Laboratory data

Experiment gives Y2Fe17 (R-3m, Th2Zn17 type) a unit cell of a = 8.51 Å, c = 12.38 Å.
Experiment gives ZnP2 (tetragonal) a unit cell of a = 5.07 Å, c = 18.56 Å.
Experiment gives La2Pd3Ge5 (powder, U2Co3Si5 type) a unit cell of a = 10.18 Å, b = 12.22 Å, c = 6.19 Å.
Experiment gives Fe2O3 (R-3c, haematite, 296 K) a unit cell of a = 5.04 Å, c = 13.76 Å.
Experiments find that TiRh3 (Pm-3m, AuCu3 type) has a unit cell of a = 3.85 Å.
Experiments find that GaTe (monoclinic) has a unit cell of a = 17.44 Å, b = 10.46 Å, c = 4.08 Å.
Experiments find that ZrS2 (P-3m1, CdI2 type) has a unit cell of a = 3.67 Å, c = 5.84 Å.
Experiments find that Ca12Al14O32Cl2 (I-43d, chloro-mayenite) has a unit cell of a = 12.01 Å.
Experiment gives HoVO3 (orthorhombic perovskite, Pbnm, 298 K) a unit cell of a = 5.28 Å, b = 5.6 Å, c = 7.57 Å.
Experiment gives B6P (rhombohedral, hexagonal axes) a unit cell of a = 5.98 Å, c = 11.85 Å.
Experiments find that RhAs2 (arsenopyrite, 298 K) has a unit cell of a = 6.04 Å.
Experiment gives CuTe (orthorhombic) a unit cell of a = 3.16 Å, b = 4.08 Å, c = 6.93 Å.
Experiments find that KCrS2 (R-3m, CsCl2I type) has a unit cell of a = 3.62 Å, c = 21.16 Å.
Experiment gives Ca5Si6O16(OH)2 (clinotobermorite 9A MDO2, triclinic C-centred cell) a unit cell of a = 11.16 Å, b = 7.3 Å, c = 9.57 Å.
Experiments find that DyMnB4 (YCrB4 type, 298 K) has a unit cell of c = 3.44 Å.
Experiment gives AlO(OH) (diaspore (α)) a unit cell of a = 4.4 Å, b = 9.43 Å, c = 2.85 Å.
Experiments find that Pa (tetragonal, 298 K) has a unit cell of a = 3.93 Å, c = 3.24 Å.
Experiments find that GdHg2 (P-3m1, CeCd2 type) has a unit cell of a = 4.85 Å, c = 3.5 Å.
Experiment gives GdAlO3 (orthorhombic, Pnma setting) a unit cell of a = 5.3 Å, b = 7.45 Å, c = 5.25 Å.
Experiment gives Dy (P63/mmc, polycrystal, hcp, 99.2% Dy, 293 K) a unit cell of a = 3.59 Å, c = 5.65 Å.
Experiments find that PdTe2 (P-3m1, CdI2 type) has a unit cell of a = 4.04 Å.
Experiments find that K2Al3Li2AlSi7O20(OH)4 (lepidolite, 2M2 mica) has a unit cell of c = 20 Å.
Experiments find that CuZn (CsCl type) has a unit cell of a = 2.95 Å.
Experiment gives NaTcO4 (I41/a, scheelite) a unit cell of a = 5.34 Å, c = 11.87 Å.
Experiment gives NH4I (Fm-3m, NaCl structure (modification I), 298 K) a unit cell of a = 7.24 Å.
Experiments find that Mg2Hg2SF6 (cubic) has a unit cell of a = 10.7 Å.
Experiments find that YCuSn (P63/mmc, CaIn2 type) has a unit cell of a = 4.5 Å, c = 7.29 Å.
Experiments find that GdFe6.1Ga5.9 (I4/mmm, ThMn12 type) has a unit cell of a = 8.64 Å, c = 5.07 Å.
Experiments find that TiMn1.25V0.5 (Laves phase) has a unit cell of a = 4.89 Å, c = 7.99 Å.
Experiment gives Mn2N (P-3m1, CdI2 type) a unit cell of a = 2.83 Å, c = 4.51 Å.
Experiment gives Li2PbSiS4 (tetragonal) a unit cell of a = 6.46 Å, c = 7.73 Å.
Experiment gives DyOsB2 (orthorhombic LuRuB2 type) a unit cell of a = 5.87 Å, b = 5.3 Å, c = 6.37 Å.